| compound | size of the conduction band offset [eV], experimental |
|---|---|
| In0.05Ga0.95As (film, strained GaInAs layer on GaAs, with GaAs, GaAs's edge is higher) | 0.024 |
| CdTe (amorphous Ge on cleaved CdTe, with Ge) | 0.08 |
| GaN ((0001) face, with AlN) | 2 |
| GaAs (film, disordered GaInP2, with GaInP2, GaInP2's edge is higher, 77 K) | 0.1 |
| InP (with In0.53Ga0.47As, InP's edge is higher) | 0.27 |
| ZrO2 (derived from valence band offset and gap, with Si, ZrO2's edge is higher) | 1.4 |
| GaAs (with Ga0.51In0.49P, Ga0.51In0.49P's edge is higher) | 0.2 |
| LaInO3 (perovskite, approximate, with BaSnO3) | 1.6 |
| Si (hydrogenated amorphous Si (a-Si:H) on crystalline Si, with Si) | 0.15 |
| TiO2 (film, oxidised Ti film, with GaN, GaN's edge is higher) | 0.34 |
| In0.07Ga0.93As (film, strained GaInAs layer on GaAs, with GaAs, GaAs's edge is higher) | 0.055 |
| Si ((100) face, ultrathin oxide, 850 C wet oxidation; from valence offset and measured oxide gap, with SiO2, SiO2's edge is higher) | 3.39 |
| SiC (4H, with ZrO2, ZrO2's edge is higher) | 1.6 |
| Lu2O3 (film, ALD film, with Ge, Lu2O3's edge is higher) | 2.1 |
| HfO2 (film, approximate, films by ALD, MOCVD and MBE, with or without GeO2 interlayer, with Ge) | 2 |
| InSb ((110) face, amorphous Ge overlayer, with Ge) | 0.5 |
| Ga2O3 (AlN by thermal ALD, with AlN, AlN's edge is higher) | 0.58 |
| Al2O3 (film, approximate, GaN pretreated in Ar, annealed at 400 C, 1 V forward bias, with GaN, Al2O3's edge is higher) | 2.5 |
| SrTiO3 (with Si) | 0 |
| InSb ((110) face, amorphous Si overlayer, with Si) | 0.94 |
| Gd2O3 (film, oxide grown by MBE, with GaAs, Gd2O3's edge is higher) | 1.5 |
| ZrO2 (film, with Si, ZrO2's edge is higher) | 1.76 |
| Ga2O3 (gamma-Al2O3 by PLD, with Al2O3, Al2O3's edge is higher) | 1.9 |
| ZnO (with AlN) | 3.29 |
| HfO2 (film, SiO2 interlayer between HfO2 and Si, zero-field, with Si, HfO2's edge is higher) | 1.9 |
| GaAs ((111) face, ZnO on GaAs(111), type II, with ZnO) | 0.44 |
| Si (amorphous, film, hydrogenated amorphous Si (a-Si:H, n-type) on crystalline Si (p-type), with Si) | 0.15 |
| SiO2 (amorphous, film, (100) face, ultra-cleanly prepared oxide, unannealed, with Si) | 3.5 |
| Ga2O3 (HfO2 by ALD, with HfO2, HfO2's edge is higher) | 1.3 |
| Al0.3Ga0.7As (lattice matched, on GaAs substrate, with GaAs, Al0.3Ga0.7As's edge is higher) | 0.22 |
| TiO2 (amorphous, film, with Si, TiO2's edge is higher) | 0.1 |
| Si (thermally grown non-crystalline SiO2 on crystalline Si, with SiO2, SiO2's edge is higher) | 3.2 |